Reported measurements

Ir | experimental | resistivity 5.5 μΩ cm
Ru (hcp, 273 K) | experimental | resistivity 7.13 μΩ cm
Cu (ideal, residual resistivity subtracted, 250 K) | experimental | resistivity 1.4 μΩ cm
Ir (973.2 K) | experimental | resistivity 22 μΩ cm
Mo (300 K) | experimental | resistivity 5.55 μΩ cm
Pd (near 273 K (temperature printed as 237 K)) | experimental | resistivity 9.77 μΩ cm
Au (fcc, 298 K) | experimental | resistivity 2.255 μΩ cm
Ag0.76Cd0.24 (α, probably recrystallized) | experimental | resistivity 6.17 μΩ cm
Al65Cu20Co15 (decagonal quasicrystal, in quasiperiodic plane, in the basal plane, 298 K) | experimental | resistivity 405 μΩ cm
Tb (293 K) | experimental | resistivity 114.5 μΩ cm
Pr (973.2 K) | experimental | resistivity 118 μΩ cm
U3As4 (I-43d, Th3P4 type, along [100], 300 K) | experimental | resistivity 499 μΩ cm
K (conductivity, 194.9 K) | experimental | resistivity 4.29 μΩ cm
Eu | experimental | resistivity 83 μΩ cm
U (α, along [001], 298 K) | experimental | resistivity 32 μΩ cm
Cs (residual resistivity subtracted, 200 K) | experimental | resistivity 12.2 μΩ cm